How wide is the bandgap in ZnSc2S4? It's around 2.1 eV. Zn5In2S8 exhibits a bandgap of 2.84 eV.